NaCl (ceramic, microwave frequency, cold sintered at 120 C, density 2.1 g/cm3) | measured | static permittivity 5.22
Al2O3 (sapphire, at 220 GHz) | measured | static permittivity 10